compound, source, magnetic order
"SmCo3B2 (ground state, below 43 K)", measured, ferromagnetic
"DyGa2 (P6/mmm, AlB2 type)", measured, antiferromagnetic
ErFe2Si2, measured, antiferromagnetic
"YTiO3 (Pnma, distorted perovskite, GdFeO3-type)", measured, ferromagnetic
CrO2 (tetragonal), measured, ferromagnetic
"Fe3N (ε, ordered stoichiometric, slowly cooled)", measured, ferromagnetic
"SmFe4Sb12 (polycrystal, filled skutterudite)", measured, ferromagnetic
MnB, measured, ferromagnetic
"NdRhIn5 (propagation vector (1/2, 0, 1/2))", measured, antiferromagnetic
"CoO (NaCl type, tetragonally distorted)", measured, antiferromagnetic
BiFeO3 (G-type with incommensurate cycloid), measured, antiferromagnetic
La2CoO4 (K2NiF4 type), measured, antiferromagnetic
Sr2CoMoO6 (perovskite), measured, antiferromagnetic
TlBaLaCuO5 (P4/mmm), measured, antiferromagnetic
In0.98Mn0.02As (film), measured, ferromagnetic
"Cr0.22(Bi0.25Sb0.75)1.78Te3 (film, 5 quintuple layers thick, on sapphire (0001), 1.5 K)", measured, ferromagnetic
"Rh0.98Mn1.04Sb0.98 (F-43m, C1b)", measured, ferromagnetic
"DyMnO3 (P63cm, hexagonal, Mn spins)", measured, antiferromagnetic
Sr0.73CuO2 (long-range 3D order below about 10 K), measured, antiferromagnetic
"DyRhIn5 (P4/mmm, HoCoGa5 type, c-axis moment component orders)", measured, antiferromagnetic
"Fe3Ge (fcc, annealed at about 900 K)", measured, ferromagnetic
GdSbTe (P4/nmm), measured, antiferromagnetic
LaCrAsO (checkerboard type), measured, antiferromagnetic
"NdFeO3 (Pnma, G-type order of Fe moments)", measured, antiferromagnetic
"KMnF3 (P4/mbm, tetragonal, G-type, weak spontaneous moment)", measured, antiferromagnetic
"NaMnSb (P4/nmm, PbFCl type)", measured, antiferromagnetic
BaFe2O4 (orthorhombic), measured, antiferromagnetic
"CoFe2O4 (Fd-3m, spinel, approximately Néel collinear, with some spin canting)", measured, ferrimagnetic
"Y3Fe5O12 (Ia-3d, film, garnet, single-crystalline film)", measured, ferrimagnetic
"Mn (α, 4.2 K)", measured, antiferromagnetic
"Mn2SiO4 (Pnma, tephroite, 20 K)", measured, antiferromagnetic
Ho0.5Dy0.5Ni2B2C, measured, antiferromagnetic